Laboratory data

- MgO (Fm-3m, ceramic, NaCl type, indicative value): density (lab-measured) 3.6 g/cm³